| Crystal | Bandgap (eV) |
|---|---|
| Rh2O3 (I) | 1.4 |
| Al2SiO5 | 9.4 |
| Pb3O4 | 2.14 |
| LaLuO3 | 5.6 |
| SrGa2O4 | 4.7 |
| Bi12O15Cl6 | 2.54 |